Values from experiment

- AlPO4 (berlinite, quasi-shear, polarised along [010], along [100], 293 K): transverse speed of sound (measured) 2.827 km/s
- La: transverse speed of sound (measured) 1.5 km/s
- C (amorphous, vitreous carbon, density 1.47 g/cm3): transverse speed of sound (measured) 2.68 km/s
- KCl (polarised along [1-10], along [110], 298 K): transverse speed of sound (measured) 2.9 km/s
- Ba2NaNb5O15 (along Y): transverse speed of sound (measured) 3.7 km/s
- Mg0.8Fe0.2SiO3 (bronzite (orthopyroxene), displacement along [010], along [100]): transverse speed of sound (measured) 4.812 km/s
- LiIO3 (hexagonal, Hill average of measured adiabatic single-crystal elastic constants, 298 K): transverse speed of sound (measured) 2.24 km/s
- ZnO (piezoelectrically active shear mode, 300 K): transverse speed of sound (measured) 2.945 km/s